By experiment, one obtains for Co2Al9 (incongruent) a melting point of 970 °C.
By experiment, one obtains for Ag2SO4 a melting point of 676 °C.
By experiment, one obtains for TmB66 (cubic) a melting point of 2100 °C.
By experiment, one obtains for Ce2O3 a melting point of 2180 °C.
By experiment, one obtains for Pt0.826Rh0.174 (composition converted from wt%) a melting point of 1850 °C.
Measurements on N2H5ClO3 (solid) yield a melting point of 80 °C.
By experiment, one obtains for Cu7GeS5I (incongruent) a melting point of 955 °C.
Measurements on Pt0.908Ru0.092 (solidus temperature) yield a melting point of 1775 °C.
By experiment, one obtains for RbGaCl4 a melting point of 330 °C.
Measurements on H3BO3 yield a melting point of 170 °C.
Measurements on In yield a melting point of 156.76 °C.
Measurements on Cu2GeS3 (congruent) yield a melting point of 942 °C.
Measurements on LaI3 (Cmcm, PuBr3 type, printed as 778-779) yield a melting point of 778 °C.
Measurements on Bi2Se3 (rhombohedral, congruent) yield a melting point of 706 °C.
By experiment, one obtains for CdSO4 a melting point of 1135 °C.
By experiment, one obtains for CaAl12O19 a melting point of 1850 °C.